Researchers measured TiC0.72 (load 50 g) and found that its microindentation hardness is 2310 kgf/mm². Researchers measured C (amorphous, film, a-C, sputtered at 20 W) and found that its microindentation hardness is 2160 kgf/mm². When Ti (film, deposited at 200 °C, 298 K) is measured, the microindentation hardness is 560 kgf/mm². When Fe (film, deposited at 700 °C, 298 K) is measured, the microindentation hardness is 75 kgf/mm². Researchers measured Fe3C (orthorhombic, 50 gf load, approximate) and found that its microindentation hardness is 800 kgf/mm². Researchers measured Ti3O5 (anosovite) and found that its microindentation hardness is 1000 kgf/mm². Researchers measured HfC and found that its microindentation hardness is 2910 kgf/mm². When MoB2 (hexagonal) is measured, the microindentation hardness is 1380 kgf/mm². When CrB2 (P6/mmm, AlB2 type) is measured, the microindentation hardness is 2100 kgf/mm². When Al2O3 is measured, the microindentation hardness is 1800 kgf/mm². When B (50 g load) is measured, the microindentation hardness is 3400 kgf/mm². Researchers measured U (polycrystal, cast, before irradiation) and found that its microindentation hardness is 333 kgf/mm².